Laboratory data

formula	unit cell (experimental)
RhVO4 (P42/mnm, rutile)	a = 4.607 Å, c = 2.923 Å
ErFe4P12 (Im-3, filled skutterudite)	a = 7.783 Å
Al0.85In0.15N (P63mc, film, wurtzite)	a = 3.16 Å
Cu2ZnSnS4 (I-4, powder, kesterite, c/a taken as 2)	a = 5.407 Å
MnFe5 (hexagonal)	a = 2.545 Å, c = 4.088 Å
Pu31Rh20 (I4/mcm)	a = 11.076 Å, c = 36.933 Å
HgCr2S4 (Fd-3m, spinel)	a = 10.206 Å
Mg6Cr2(OH)16(CO3)(H2O)4 (barbertonite, hexagonal)	a = 6.18 Å, c = 15.55 Å